Values from experiment

- Mn3O(SeO3)3: magnetic order (experimental) antiferromagnetic
- Ca2GaMnO5 (Gy-type): magnetic order (experimental) antiferromagnetic
- Fe2O3 (hematite, low-temperature state, below 260 K): magnetic order (experimental) antiferromagnetic
- Cr5S6 (trigonal NiAs-Cd(OH)2 superstructure, spiral below 158 K, ferrimagnetic above): magnetic order (experimental) antiferromagnetic
- CeCoGe2.25Si0.75 (I4mm, BaNiSn3 type): magnetic order (experimental) antiferromagnetic
- Ni2MnAl (Pm-3m, B2, as-quenched): magnetic order (experimental) antiferromagnetic
- Tm (antiphase domain type): magnetic order (experimental) ferrimagnetic
- FeSiO3 (pyroxene): magnetic order (experimental) antiferromagnetic
- BaMnZnFe16O27 (W-type hexagonal ferrite): magnetic order (experimental) ferrimagnetic
- ZrZn2 (Fd-3m, C15 Laves (MgCu2 type)): magnetic order (experimental) ferromagnetic
- FeBe5 (cubic): magnetic order (experimental) ferromagnetic
- NiCrFeO4 (spinel): magnetic order (experimental) ferrimagnetic